Reported measurements

Q: What work function has been measured for TiO2 ((110) face, polished and annealed)?
A: 5.3 eV.

Task: give the experimental result for Sc2O3 (bixbyite).
Answer: work function 4 eV

Q: What work function has been measured for Fe ((100) face, bcc)?
A: 4.67 eV.

Q: What work function has been measured for Zn (average of literature values)?
A: 4.29 eV.

Task: give the experimental result for Rh (1550 K).
Answer: work function 4.58 eV

Q: What work function has been measured for W ((310) face)?
A: 4.2 eV.

Task: give the experimental result for SnS2 (300 K).
Answer: work function 4.81 eV

Q: What work function has been measured for W ((111) face, surface structurally changed by prolonged high-temperature outgassing; relative to W foil taken as 4.55 eV)?
A: 4.6 eV.

Q: What work function has been measured for Bi (film, disordered, as deposited at 77 K)?
A: 4.22 eV.

Task: give the experimental result for Ge (300 K).
Answer: work function 4.4 eV

Task: give the experimental result for MoO3.
Answer: work function 6.9 eV

Task: give the experimental result for Fe (approximate).
Answer: work function 4.7 eV

Q: What work function has been measured for BaB6 (apparent (Richardson) work function)?
A: 3.45 eV.

Task: give the experimental result for Ag (film, polycrystalline film).
Answer: work function 4 eV

Task: give the experimental result for Gd2O3 (apparent, from Richardson plot).
Answer: work function 3 eV

Task: give the experimental result for W (thermionic wire filament).
Answer: work function 4.6 eV

Task: give the experimental result for WSi2 (film, effective value at gate oxide interface, CVD polycide gate with poly-Si 100 nm or less).
Answer: work function 4.9 eV

Q: What work function has been measured for Fe (β, Richardson plot value, not corrected for temperature dependence, 1040 to 1180 K)?
A: 4.48 eV.

Task: give the experimental result for Cs (approximate, surface state affects value).
Answer: work function 1.94 eV

Task: give the experimental result for Be (film, polycrystalline, UHV-deposited).
Answer: work function 4.98 eV

Q: What work function has been measured for K (average of many determinations)?
A: 2.22 eV.

Q: What work function has been measured for Ce2S3 (1700 K)?
A: 3.95 eV.

Q: What work function has been measured for Ta (average value)?
A: 4.2 eV.

Q: What work function has been measured for Pt (film, polycrystalline)?
A: 5.64 eV.